Q: What hardness has been measured for SiO2 (amorphous, film, dual ion beam sputtered)?
A: 9.5 GPa.

Task: give the experimental result for MgO (indentation).
Answer: hardness 7.4 GPa

Task: give the experimental result for WC (hexagonal, 298 K).
Answer: hardness 23.5 GPa

Task: give the experimental result for GaAs ((111) face).
Answer: hardness 6.8 GPa

Task: give the experimental result for ZrC (ceramic, spark plasma sintered commercial powder, 2 vol% free carbon).
Answer: hardness 17.9 GPa

Task: give the experimental result for W2C (hexagonal, 298 K).
Answer: hardness 29.4 GPa

Task: give the experimental result for ZnO ((0001) face).
Answer: hardness 4.7 GPa

Q: What hardness has been measured for Ta2O5 (amorphous, film, dual ion beam sputtered, as deposited)?
A: 6.5 GPa.